Values from experiment

## Au (Fm-3m, fcc, 100 K)
Measured results
elastic constant C44: 44.46 GPa

## NaClO3 (cubic)
Measured results
elastic constant C44: 12 GPa

## CdTe (F-43m, zinc blende, 77 K)
Measured results
elastic constant C44: 20.61 GPa

## SiO2 (quartz)
Measured results
elastic constant C44: 58.2 GPa

## Cu (298 K)
Measured results
elastic constant C44: 75.7 GPa

## La3Ga5SiO14 (P321, langasite, 293 K)
Measured results
elastic constant C44: 53.3 GPa

## Mg (hexagonal, 293 K)
Measured results
elastic constant C44: 16.4 GPa

## NaAlSi2O6 (jadeite, 298 K)
Measured results
elastic constant C44: 88 GPa

## CaWO4 (tetragonal, 293 K)
Measured results
elastic constant C44: 34 GPa

## Nb (Im-3m, bcc)
Measured results
elastic constant C44: 29 GPa

## KMnF3 (perovskite, 298 K)
Measured results
elastic constant C44: 25.6 GPa

## Mg (hcp)
Measured results
elastic constant C44: 16.4 GPa

## NaI (adiabatic, extrapolated to 0 K from 180-300 K, 0 K)
Measured results
elastic constant C44: 7.77 GPa

## MgO(Al2O3)3.5 (spinel, 298 K)
Measured results
elastic constant C44: 157 GPa

## Cu3Au (fcc, ordered)
Measured results
elastic constant C44: 66.3 GPa

## Al
Measured results
elastic constant C44: 27.6 GPa

## MgO (periclase, 298 K)
Measured results
elastic constant C44: 154.61 GPa

## CdTe (cubic, 77 K)
Measured results
elastic constant C44: 20.61 GPa

## Cu (80 K)
Measured results
elastic constant C44: 81 GPa

## InSb (200 K)
Measured results
elastic constant C44: 31.07 GPa

## Ti0.27V0.73 (β)
Measured results
elastic constant C44: 41.48 GPa

## Al2O3 (corundum, 298 K)
Measured results
elastic constant C44: 146.8 GPa

## MgF2 (P42/mnm, sellaite)
Measured results
elastic constant C44: 56.7 GPa

## CsBr (80 K)
Measured results
elastic constant C44: 9.62 GPa

## SrTiO3 (cubic)
Measured results
elastic constant C44: 123.6 GPa

## Cu (298 K)
Measured results
elastic constant C44: 75.1 GPa

## ZnS (F-43m, zincblende, 298 K)
Measured results
elastic constant C44: 45 GPa

## Ti
Measured results
elastic constant C44: 46.5 GPa

## SmS (Fm-3m, cubic)
Measured results
elastic constant C44: 26.9 GPa

## Cu
Measured results
elastic constant C44: 73.46 GPa

## TeO2
Measured results
elastic constant C44: 24.4 GPa

## NaF (adiabatic, 298 K)
Measured results
elastic constant C44: 28 GPa